Values from experiment

formula	shear modulus (measured) [GPa]
Si2N2O (ceramic, hot-pressed)	92
Zn (P63/mmc, hcp)	43
SiC (ceramic, typical value, density 2.85 g/cm3, not fully dense)	190
K2Si2O5 (amorphous)	18
Cu0.72Zn0.28 (polycrystal, α)	40.21
Ag ((111) face, relaxed modulus for {111}<11-2> slip system, derived from measured elastic constants, not polycrystal average, along [11-2])	22.4
Zr (P63/mmc, polycrystal, hcp, 298 K)	36.5
Si (Voigt average of single-crystal constants)	68.1
CaMgSi2O6 (diopside)	67
B6O (isotropic average)	204
Ti3Si0.5Al0.5C2 (polycrystal, 298 K)	136.8
TiO2 (polycrystal, tetragonal, 293 K)	113
Cu (rounded engineering value)	45
Fe (α, maximum over directions, along [100])	115.72
Rh	153
C60 (3D-polymerized fullerite, ultrahard, quenched after synthesis at 13 GPa and 1770 K)	250
Pb (cubic, 298 K)	8.19
Fe2SiO4 (Pnma, fayalite, Hashin-Shtrikman average of single-crystal moduli, 300 K)	50.8
Al	25.7
NbC0.964 (ceramic, hot-pressed, 8% porosity, adjusted to zero porosity, 298 K)	200
Mo (unrelaxed, resolved along <111> on {110}, {211} or {321})	142.8
Pr (polycrystal, 300 K)	16.9
Sb (R-3m, A7)	20.7
Fe (approximate)	77
Cu	42.1
Dy (P63/mmc, hcp)	25.4
AgI (P63mc, wurtzite, Hill average of measured single-crystal constants, 298 K)	4.39
V (0 K)	52.2
Ru (hcp)	173
CaSO4 (anhydrite)	29.1
MgCaSrYbZn0.5Cu0.5 (amorphous)	9.47
Fe (Im-3m, α)	82.2